Experiment gives BeAl2O4 (alexandrite, Cr3+-doped laser crystal, along a) a linear thermal expansion coefficient of 6 10⁻⁶/K.

Experiments find that Cu3Al2 has a linear thermal expansion coefficient of 15 10⁻⁶/K.

Experiment gives Ga (orthorhombic, along c) a linear thermal expansion coefficient of 16 10⁻⁶/K.

Experiments find that Al (500 K) has a linear thermal expansion coefficient of 27 10⁻⁶/K.